| compound | electron mobility [cm²/(V s)], experimental |
|---|---|
| AlAs (relatively pure samples, Hall, 300 K) | 294 |
| InSb (F-43m, 7e+16 carriers per cm³, zinc blende, n-type, Hall) | 48500 |
| GaAs (film, n-type epitaxial, sample 177G, 77 K) | 26200 |
| InS (orthorhombic) | 50 |
| CdS (film, 3e+13 carriers per cm³, undoped, near-stoichiometric, magnetron sputtered) | 2 |
| FeS2 (Pa-3, pyrite, n-type, synthetic crystal, Hall) | 230 |
| ZnO (298 K) | 180 |
| HoB4 (ceramic, 1.2e+22 carriers per cm³, metallic, single-band analysis, corrected for porosity, Hall, 293 K) | 17 |
| HgTe (approximate, 300 K) | 20000 |
| InAs (bulk) | 40000 |
| BP (F-43m, zincblende, 300 K) | 80 |
| GaAs (n-type, ND 1.06e15, NA 3.27e14 cm-3, Hall, 77 K) | 72000 |